{"formula": "Ni0.9Fe0.1Te2 (P-3m1, powder, CdI2 type, vs metallic iron at room temperature, for Fe, 293 K)", "source": "lab-measured", "isomer shift [mm/s]": 0.42}
{"formula": "Fe (against stainless steel 310(Co) source at 300 K, for Fe, 300 K)", "source": "lab-measured", "isomer shift [mm/s]": 0.09}
{"formula": "NpMn2 (relative to NpAl2, for Np, 4.2 K)", "source": "lab-measured", "isomer shift [mm/s]": -24}
{"formula": "Na2TeO3 (relative to I-125 in Cu source, for Te)", "source": "lab-measured", "isomer shift [mm/s]": 0.4}
{"formula": "Fe2O3 (γ, octahedral site, relative to sodium nitroprusside, for Fe, 300 K)", "source": "lab-measured", "isomer shift [mm/s]": 0.67}
{"formula": "Pd67Fe13P20 (amorphous, relative to alpha-Fe, for Fe)", "source": "lab-measured", "isomer shift [mm/s]": 0.35}
{"formula": "KAu(CN)2 (against Pt source, for Au, 4.2 K)", "source": "lab-measured", "isomer shift [mm/s]": 3.07}
{"formula": "Co2ZrSn (relative to BaSnO3 source at room temperature, for Sn, 473 K)", "source": "lab-measured", "isomer shift [mm/s]": 1.36}